Sr0.8La0.2Fe11.8Co0.2O19 (P63/mmc, M-type magnetoplumbite, K1, sol-gel prepared) | experimental | magnetic anisotropy constant 0.48 MJ/m³
MnGa2O4 (Fd-3m, spinel, antiferromagnetic state, derived from spin-reorientation field) | experimental | magnetic anisotropy constant -0.0041 MJ/m³
MgFe2O4 (spinel, K1, 293 K) | experimental | magnetic anisotropy constant -0.0039 MJ/m³
CrO2 (K1) | experimental | magnetic anisotropy constant 0.025 MJ/m³
Co0.9Fe2.1O4 (K1, extrapolated to infinite field, 298 K) | experimental | magnetic anisotropy constant 0.3 MJ/m³
Fe0.35Ni0.65 (K1; composition in %, 473 K) | experimental | magnetic anisotropy constant 0.0012 MJ/m³
CuFe2O4 (spinel, depends on cooling rate) | experimental | magnetic anisotropy constant -0.0063 MJ/m³
Fe0.157Co0.247Ni0.596 (K1; composition converted from mass %, 473 K) | experimental | magnetic anisotropy constant -0.001 MJ/m³
Fe3S4 (NiAs-type) | experimental | magnetic anisotropy constant 1.2 MJ/m³
CoFe2O4 (K1, from fit of calculated to measured curves, 298 K) | experimental | magnetic anisotropy constant 0.27 MJ/m³
Fe3O4 (magnetite, 298 K) | experimental | magnetic anisotropy constant -0.011 MJ/m³
NiFe2O4 (inverse spinel) | experimental | magnetic anisotropy constant -0.0062 MJ/m³
YCo5 (uniaxial K1) | experimental | magnetic anisotropy constant 5.2 MJ/m³
Ni0.76Fe2.16O4 (293 K) | experimental | magnetic anisotropy constant -0.0039 MJ/m³
GdCo3FeB (K1, 4.2 K) | experimental | magnetic anisotropy constant -0.47 MJ/m³
Fe3O4 (Fd-3m, inverse spinel, 130 K) | experimental | magnetic anisotropy constant 0.004 MJ/m³